Measured properties

Experiment gives ErFe4B (P6/mmm, CeCo4B type, 298 K) a unit cell of c = 7 Å.

Experiments find that Pr4Si3S12 (rhombohedral) has a unit cell of a = 19.11 Å, c = 7.93 Å.